BaAl2Si3O10(H2O)4 (edingtonite) by measurement -> unit cell a = 9.54 Å, b = 9.65 Å, c = 6.5 Å
Ti0.25Pt0.75O2 (powder, orthorhombic CaCl2 type) by measurement -> unit cell a = 4.479 Å, b = 4.58 Å, c = 3.113 Å
Ba3FeRu2O9 (P63/mmc, 6H perovskite) by measurement -> unit cell a = 5.725 Å, c = 14.065 Å
YbFeCuO4 (R-3m, (1,1)-type) by measurement -> unit cell c = 23.97 Å
Mg41Nd5 (I4/m, Mg41Ce5 type) by measurement -> unit cell a = 14.741 Å
CrN (Fm-3m, B1-NaCl, bulk) by measurement -> unit cell a = 4.15 Å
BaRhO3 (P63/mmc, 4H) by measurement -> unit cell a = 5.744 Å, c = 9.642 Å
TaCr2 (P63/mmc, MgZn2 type (C14), high-temperature form retained by quenching) by measurement -> unit cell a = 4.925 Å, c = 8.062 Å
Cu3SbSe4 (tetragonal, sphalerite-like) by measurement -> unit cell a = 5.654 Å, c = 11.256 Å
Ag0.5Pb1.75GeSeS3 (cubic) by measurement -> unit cell a = 14.157 Å
ErVB4 (YCrB4 type, 298 K) by measurement -> unit cell a = 5.957 Å
Cu1.058Fe1.058S2 (powder, cubic β-chalcopyrite, overall product composition, some α phase present) by measurement -> unit cell a = 10.594 Å
Gd3Sc2Ga3O12 (cubic garnet) by measurement -> unit cell a = 12.561 Å
N2 (P63/mmc, hexagonal A3, 39 K) by measurement -> unit cell a = 4.034 Å, c = 6.588 Å
LaNi5 (P6/mmm, CaCu5 type, annealed at 1000 °C for 12 days) by measurement -> unit cell a = 5.012 Å, c = 3.984 Å
Cs2Se(SO3)2 by measurement -> unit cell a = 9.21 Å, b = 14.45 Å, c = 14.11 Å